## La1.86Sr1.14Cu2O5.97 (Sr3Ti2O7 type, tetragonal, quenched in air)
Measured results
unit cell: c = 19.96 Å

## ZrO2 (monoclinic, 1287 K)
Measured results
unit cell: a = 5.19 Å, b = 5.21 Å, c = 5.39 Å

## Na2CrO4 (orthorhombic)
Measured results
unit cell: a = 7.15 Å, b = 9.26 Å, c = 5.86 Å

## Sr(Ni0.5W0.5)O3 (perovskite type, tetragonal)
Measured results
unit cell: a = 7.86 Å, c = 7.91 Å

## C (primitive cubic, microinclusions in GaAs)
Measured results
unit cell: a = 5.55 Å

## CsCd(NO2)3 (perovskite)
Measured results
unit cell: a = 5.39 Å

## BaYb0.5Nb0.5O3 (Fm-3m, (NH4)3FeF6 type)
Measured results
unit cell: a = 8.37 Å

## Mn2SiO4 (tephroite)
Measured results
unit cell: a = 4.86 Å, b = 10.62 Å, c = 6.22 Å